When Fe80Zr20 (amorphous, bulk ordering temperature, vapour-quenched alloy) is measured, the Curie temperature is 250 K.
Researchers measured La0.6Ca0.3Ag0.1MnO3 and found that its Curie temperature is 267 K.
When La0.8Ca0.2MnO3 (18O-substituted sample, unspecified oxygen excess y) is measured, the Curie temperature is 186 K.
When Fe60Mn20B20 (amorphous) is measured, the Curie temperature is 210 K.
Researchers measured La0.5Ca0.5MnO3 (at 1610 Oe) and found that its Curie temperature is 245 K.
When BiMnO3 (distorted perovskite) is measured, the Curie temperature is 114 K.
Researchers measured Fe93Zr7 (amorphous, melt-spun ribbon, magnetic ordering temperature) and found that its Curie temperature is 163 K.
Researchers measured Y2Fe11.05Co5.95 and found that its Curie temperature is 810 K.
When Co1.7Fe0.6Ti0.7O4 (spinel) is measured, the Curie temperature is 275 K.
When HoFe10Cr2 (I4/mmm, ThMn12 type) is measured, the Curie temperature is 485 K.
Researchers measured Tb and found that its Curie temperature is 219 K.
When MnAs (P63/mmc, α, NiAs type, bulk, at structural transition to paramagnetic orthorhombic β phase) is measured, the Curie temperature is 318 K.